composition & method & ferroelectric Curie temperature [K] \\
\hline
GeTe (cubic to rhombohedral transition) & experiment & 700 \\
BaTiO3 (hexagonal) & experiment & 74 \\
PbTiO3 (ceramic, doped with 1 at% Lu or Yb) & experiment & 760 \\
Bi0.7Ba0.3Fe0.7Ti0.3O3 (ceramic, approximate, diffuse frequency-dependent maximum, 2 wt% Bi2O3 added, mechanically activated) & experiment & 820 \\